In the laboratory, Mg0.94Fe0.06SiO3 (Pbca, at 589 nm, enstatite, natural crystal with minor Al, Cr, Ni, greatest principal value) shows a refractive index of 1.67.

In the laboratory, K1.65(NH4)0.35SO4 (at 589 nm, taylorite (NH4-arcanite), approximate composition, least principal value) shows a refractive index of 1.5008.

According to lab measurements, Y2O3 (film, at 550 nm, dip-coated film) has a refractive index of 1.82.

In the laboratory, Na2(UO2)2V2O8(H2O)6 (at 589 nm, strelkinite, biaxial crystal) shows a refractive index of 1.881.

According to lab measurements, (NH4)2NaFe(CN)6 (at 589 nm, greatest principal value) has a refractive index of 1.598.

In the laboratory, KCa4Si8O20F(H2O)8 (at 589 nm, apophyllite, middle principal value) shows a refractive index of 1.534.

According to lab measurements, Mn3(PO4)(BO3)(H2O)3 (at 589 nm, seamanite, single tabulated value) has a refractive index of 1.663.

In the laboratory, CaPd(CN)4(H2O)5 (at 589 nm, least principal value) shows a refractive index of 1.539.